Experimental results

Experiments find that In (300 K) has an elastic constant C11 of 45.35 GPa.
Experiment gives Y3Al5O12 (Ia-3d, garnet) an elastic constant C11 of 333 GPa.
Experiments find that NaCl (298 K) has an elastic constant C11 of 46.4 GPa.
Experiments find that Mg1.82Fe0.18SiO4 (Fd-3m, ringwoodite, nominally dry) has an elastic constant C11 of 329 GPa.
Experiment gives BiB3O6 (α, 298 K) an elastic constant C11 of 124 GPa.
Experiment gives CdS (hexagonal, 293 K) an elastic constant C11 of 77.8 GPa.
Experiments find that Pd (300 K) has an elastic constant C11 of 226.1 GPa.
Experiment gives W (298 K) an elastic constant C11 of 502 GPa.
Experiment gives SiO2 (quartz, adiabatic) an elastic constant C11 of 87.5 GPa.
Experiments find that CdTe (cubic, 77 K) has an elastic constant C11 of 56.2 GPa.
Experiment gives Fe (Im-3m, bcc, 900 K) an elastic constant C11 of 196.9 GPa.
Experiments find that BN (P63/mmc, hexagonal, pyrolytic) has an elastic constant C11 of 750 GPa.